When Si (donor, 1s(A1) ground state, for Sb) is measured, the defect level below the conduction band is 42.74 meV. Researchers measured Ge (donor, for P) and found that its defect level below the conduction band is 12.9 meV. Researchers measured Ge (substitutional double donor, neutral state D0 (0/+), for S) and found that its defect level below the conduction band is 280 meV. When SiC (P63mc, 6H, donor, h site, for N) is measured, the defect level below the conduction band is 81 meV. Researchers measured Si (double donor, first donor level (0/+), optical ionization, for Se) and found that its defect level below the conduction band is 306.6 meV. When InP (acceptor, Yb-doped, microscopic origin debated, for Yb) is measured, the defect level below the conduction band is 30 meV. When SiC (P63mc, 6H, donor, C site, cubic site, for N) is measured, the defect level below the conduction band is 142 meV. When Si (shallow donor, neutron-irradiated, hydrogen-grown float-zone, annealed at 450 C, for hydrogen-related defect) is measured, the defect level below the conduction band is 26 meV. Researchers measured SiC (4H, donor, hexagonal site, for N, 300 K) and found that its defect level below the conduction band is 42 meV. When GaP (donor, V site, for Te) is measured, the defect level below the conduction band is 93 meV. When SiC (P63mc, 4H, donor, dopant activation energy, ion-implanted, for P) is measured, the defect level below the conduction band is 53 meV. Researchers measured GaAs (shallow donor, 1S-2P energy plus calculated 2P binding energy, for C, 4.2 K) and found that its defect level below the conduction band is 5.913 meV. Researchers measured ZnO (donor, approximate value, for H) and found that its defect level below the conduction band is 50 meV. Researchers measured SiC (P63mc, 4H, donor, deeper of two levels, for P) and found that its defect level below the conduction band is 93 meV. When SiC (P63mc, 6H, donor, deeper nitrogen level, for N) is measured, the defect level below the conduction band is 138 meV. When GaAs (donor, Ga site, for Ge) is measured, the defect level below the conduction band is 5.882 meV. Researchers measured SiC (6H, donor, hexagonal site, for N, 9 K) and found that its defect level below the conduction band is 77 meV. When GaP (neutral isoelectronic electron trap, approximate, for N) is measured, the defect level below the conduction band is 8 meV. When ZnO (P63mc, wurtzite, shallow donor, Zn site, for In, 4.2 K) is measured, the defect level below the conduction band is 63.2 meV. When GaN (donor, Te-implanted and annealed, limited data, uncertainty 20 meV, for Te) is measured, the defect level below the conduction band is 50 meV. When CdTe (shallow donor, Cd site, 1s ground state, for Al) is measured, the defect level below the conduction band is 14 meV. Researchers measured ZnO (P63mc, wurtzite, donor, Zn site, liquid-helium temperature, for Al) and found that its defect level below the conduction band is 51.6 meV. Researchers measured Si (acceptor, for Au) and found that its defect level below the conduction band is 545 meV. When GaP (donor, P site, for Te) is measured, the defect level below the conduction band is 89.8 meV. When ZnO (donor, Zn site, for Al) is measured, the defect level below the conduction band is 53 meV. When Ge (donor, 1s(A1) ground state, for P) is measured, the defect level below the conduction band is 12.88 meV. When GaP (F-43m, zincblende, donor, for Si) is measured, the defect level below the conduction band is 82.1 meV. Researchers measured GaAs (donor, for Se) and found that its defect level below the conduction band is 5.79 meV. When Si (double donor, neutral state (0/+), ground state, for oxygen thermal donor TDD6) is measured, the defect level below the conduction band is 58 meV. Researchers measured SiC (P63mc, 4H, donor, cubic site, thermal activation energy, for N) and found that its defect level below the conduction band is 87 meV. Researchers measured GaP (electron trap, nearest-neighbour associate, derived from exciton localisation energy, for Zn(Ga)-O(P) associate) and found that its defect level below the conduction band is 296 meV. Researchers measured GaP (for O) and found that its defect level below the conduction band is 895 meV.